By experiment, one obtains for BaF2 a melting point of 1354 °C.
Measurements on Cs2CrO4 yield a melting point of 975 °C.
Measurements on Mg(NO3)2(H2O)2 yield a melting point of 129 °C.
By experiment, one obtains for Nd2SiO5 a melting point of 1980 °C.
By experiment, one obtains for MgO (rocksalt) a melting point of 2800 °C.
By experiment, one obtains for AgNO3 (rhombohedral) a melting point of 208.6 °C.
Measurements on FeO yield a melting point of 1378 °C.
Measurements on Ho2O3 yield a melting point of 2362 °C.